Experiment gives Ni2Si (δ, C23 (PbCl2 type), Pmnb setting) a unit cell of a = 3.73 Å, b = 4.99 Å, c = 7.03 Å.

Experiments find that Zr0.91Ce0.09O2 (polycrystal, monoclinic, nominal composition, coexisting with tetragonal phase, 298 K) has a unit cell of a = 5.2 Å, b = 5.22 Å, c = 5.37 Å.

Experiments find that Ba7.93Ga15.92Sn30.08 (I-43m, type-VIII clathrate, p-type, Ga flux, 300 K) has a unit cell of a = 11.59 Å.

Experiment gives Ba10Ti0.6Ta7.52O30 (P63/mmc, 10H perovskite) a unit cell of a = 5.81 Å, c = 23.86 Å.

Experiment gives TaSe2 (P63/mmc, 2Ha-NbS2 type) a unit cell of c = 12.7 Å.

Experiment gives NaCa2Al5Si5O20(H2O)6 (thomsonite) a unit cell of a = 13.07 Å, b = 13.09 Å.

Experiment gives SrH2 (C29 type) a unit cell of a = 6.38 Å, b = 7.36 Å, c = 3.88 Å.

Experiment gives NbSe2 (P63/mmc, 2H-NbSe2(t), low-temperature superstructure, Z = 8, 15 K) a unit cell of c = 12.48 Å.

Experiments find that (ZrO2)0.97(Y2O3)0.03 (P42/nmc, tetragonal, fluorite-type non-primitive cell, 298 K) has a unit cell of c = 5.18 Å.

Experiments find that MgCl2 (hexagonal) has a unit cell of a = 3.63 Å, c = 17.8 Å.

Experiments find that CuAlO2 has a unit cell of a = 2.86 Å, c = 16.95 Å.

Experiment gives V40Fe6Ti28Cr26 (Im-3m, bcc) a unit cell of a = 3.03 Å.

Experiment gives Al6Cu17Yb6 (Fm-3m, τ6, Mn23Th6 type) a unit cell of a = 12.23 Å.

Experiment gives MgSO4(H2O)7 (epsomite, orthorhombic) a unit cell of a = 11.86 Å, b = 11.99 Å, c = 6.86 Å.

Experiments find that YPdIn (P-62m, Fe2P type) has a unit cell of a = 7.65 Å, c = 3.82 Å.

Experiment gives Rb2IrF6 (powder, hexagonal) a unit cell of a = 5.97 Å, c = 4.79 Å.

Experiments find that Pa2OF8 (body-centered cubic) has a unit cell of a = 8.41 Å.

Experiments find that Ba (293 K) has a unit cell of a = 5.03 Å.

Experiments find that BaFeO2.5 (monoclinic) has a unit cell of a = 6.97 Å, b = 11.72 Å, c = 23.43 Å.

Experiment gives Pb3Sb(SO4)(AsO4)(OH)6(H2O)3 (mallestigite, hexagonal) a unit cell of a = 8.94 Å, c = 11.1 Å.

Experiment gives CoAs2.95 (Im-3, skutterudite, 298 K) a unit cell of a = 8.21 Å.

Experiment gives Al6Fe (orthorhombic) a unit cell of a = 6.43 Å, b = 7.46 Å, c = 8.78 Å.

Experiment gives TiN (film, deposited at 350 C on steel) a unit cell of a = 4.26 Å.

Experiments find that Ba0.63K0.37BiO3 (Pm-3m, cubic perovskite) has a unit cell of a = 4.29 Å.

Experiment gives Y0.915Ni4.123B (P6/mmm, superstructure cell, a = 3a0, 298 K) a unit cell of a = 14.91 Å.

Experiment gives FeP2 (loellingite, 298 K) a unit cell of c = 2.72 Å.

Experiments find that LaFeO3 (orthorhombic perovskite) has a unit cell of a = 5.56 Å, b = 5.57 Å, c = 7.86 Å.

Experiments find that Sr8Ga16Ge30 (Pm-3n, type-I clathrate, 298 K) has a unit cell of a = 10.73 Å.

Experiments find that Li4Mn5O12 (spinel type) has a unit cell of a = 8.19 Å.

Experiment gives LiYSiO4 (olivine-like, NaY(SiO4) type) a unit cell of a = 4.94 Å, b = 10.68 Å, c = 6.29 Å.

Experiment gives TlMo6O17 (P-3m1) a unit cell of b = 5.54 Å.

Experiments find that Pb3Bi2S6 (lillianite, orthorhombic, natural mineral) has a unit cell of a = 13.57 Å.